Measured properties

Experiments find that Fe0.944O (Fm-3m, rock-salt) has a unit cell of a = 4.3 Å.
Experiments find that AlAsO4 (P42/mnm, rutile type, high-pressure form) has a unit cell of a = 4.36 Å, c = 2.81 Å.
Experiment gives FeTiO3 (R-3, ilmenite, synthetic) a unit cell of a = 5.09 Å, c = 14.09 Å.
Experiments find that Ca3Si(SO4)(SO3)(OH)6(H2O)11 (hielscherite, hexagonal) has a unit cell of a = 11.12 Å, c = 10.54 Å.